{"formula": "NiMnSb (half-Heusler C1b)", "source": "experimental", "unit cell": "a = 5.927 Å"}
{"formula": "Er6CoGe2S14 (hexagonal)", "source": "experimental", "unit cell": "a = 9.608 Å, c = 5.843 Å"}
{"formula": "SiO2 (α, quartz type (C8))", "source": "experimental", "unit cell": "a = 4.91 Å, c = 5.4 Å"}
{"formula": "TlGdS2 (R-3m, alpha-NaFeO2 type)", "source": "experimental", "unit cell": "a = 4.1 Å, c = 22.34 Å"}
{"formula": "CeSb0.29Te0.71 (Fm-3m, rocksalt)", "source": "experimental", "unit cell": "a = 6.38 Å"}
{"formula": "Co2TiAl (Heusler)", "source": "experimental", "unit cell": "a = 5.847 Å"}
{"formula": "Ti2Cr (orthorhombic)", "source": "experimental", "unit cell": "a = 6.216 Å, b = 6.511 Å, c = 12.66 Å"}
{"formula": "AlPO4 (monoclinic, 473 K)", "source": "experimental", "unit cell": "a = 5.08 Å, b = 5.075 Å, c = 8.301 Å"}
{"formula": "Na0.7V6O15 (bannermanite)", "source": "experimental", "unit cell": "a = 15.413 Å, b = 3.615 Å, c = 10.066 Å"}
{"formula": "PbBi3Ti2NbO12 (Bi4Ti3O12-related layered perovskite, pseudo-tetragonal subcell)", "source": "experimental", "unit cell": "a = 3.86 Å, c = 33.5 Å"}
{"formula": "Ca3(PO4)2 (β-TCP)", "source": "experimental", "unit cell": "a = 10.429 Å, c = 37.38 Å"}
{"formula": "UNiGa (P-62m, Fe2P type, along a)", "source": "experimental", "unit cell": "a = 6.733 Å"}